{"formula": "Ba0.5Ca0.1Sr0.4TiO3 (ceramic, cubic, 298 K)", "source": "experimental", "unit cell": "a = 3.946 Å"}
{"formula": "Na6K2(Al6Si6O24)(SO4)(H2O)2 (pitiglianoite, hexagonal supercell)", "source": "experimental", "unit cell": "a = 22.121 Å"}
{"formula": "Cs2Mn2(CrO4)3 (P213, langbeinite type)", "source": "experimental", "unit cell": "a = 10.669 Å"}
{"formula": "GaN (P63mc, powder, wurtzite)", "source": "experimental", "unit cell": "a = 3.18 Å, c = 5.16 Å"}
{"formula": "Tc2Al3 (P-3m1, Ni2Al3 type)", "source": "experimental", "unit cell": "a = 4.16 Å, c = 5.13 Å"}
{"formula": "Li (Fm-3m, γ, fcc, cold worked, below -201 C)", "source": "experimental", "unit cell": "a = 4.388 Å"}
{"formula": "K4Hf3Te17 (107 K)", "source": "experimental", "unit cell": "a = 10.148 Å, b = 29.889 Å, c = 11.626 Å"}
{"formula": "GeBi4Te7 (P-3m1, GeSb4Te7 type, trigonal)", "source": "experimental", "unit cell": "c = 23.925 Å"}
{"formula": "Pb10Te6O20(OH)14(SO4)(H2O)5 (schieffelinite, orthorhombic)", "source": "experimental", "unit cell": "b = 19.56 Å"}
{"formula": "ErFe1.4Mn0.6H4.25", "source": "experimental", "unit cell": "a = 7.941 Å"}
{"formula": "K2Mo6Te6 (P63/m)", "source": "experimental", "unit cell": "a = 9.6 Å, c = 4.6 Å"}
{"formula": "LaCo12B6 (R-3m, SrNi12B6 type, 298 K)", "source": "experimental", "unit cell": "a = 9.534 Å, c = 7.512 Å"}
{"formula": "Na2Al2Si3O10(H2O)2 (natrolite)", "source": "experimental", "unit cell": "a = 18.3 Å, b = 18.6 Å, c = 6.57 Å"}
{"formula": "LiFe(PO4)(OH) (tavorite)", "source": "experimental", "unit cell": "a = 5.138 Å, b = 5.307 Å, c = 7.442 Å"}
{"formula": "Cd(NH4)NaP2O7(H2O)3", "source": "experimental", "unit cell": "a = 10.211 Å, b = 16.56 Å, c = 5.632 Å"}
{"formula": "Ba4Nd3Na3(PO4)6F2 (P-3, apatite)", "source": "experimental", "unit cell": "a = 9.786 Å, c = 7.281 Å"}